{"formula": "Pu (Fddd, γ, mean over phase range, on heating)", "source": "experimental", "linear thermal expansion coefficient [10⁻⁶/K]": 36}
{"formula": "SiO2 (α-quartz, in the basal plane, 293 K)", "source": "experimental", "linear thermal expansion coefficient [10⁻⁶/K]": 14}
{"formula": "CaO (ceramic, mean up to the upper temperature)", "source": "experimental", "linear thermal expansion coefficient [10⁻⁶/K]": 13}
{"formula": "ZrZn2 (polycrystal, 12 K)", "source": "experimental", "linear thermal expansion coefficient [10⁻⁶/K]": -0.47}
{"formula": "Sc (along a, 500 K)", "source": "experimental", "linear thermal expansion coefficient [10⁻⁶/K]": 8.6}
{"formula": "SiO2 (quartz, in the basal plane, 273 to 840 K)", "source": "experimental", "linear thermal expansion coefficient [10⁻⁶/K]": 24}
{"formula": "Cd (273 to 373 K)", "source": "experimental", "linear thermal expansion coefficient [10⁻⁶/K]": 32}
{"formula": "B2O3 (amorphous, glass)", "source": "experimental", "linear thermal expansion coefficient [10⁻⁶/K]": 15}